Experimental results

| composition | Young's modulus [GPa], measured |
|---|---|
| C (diamond, isotropic aggregate from single-crystal elastic data) | 1141 |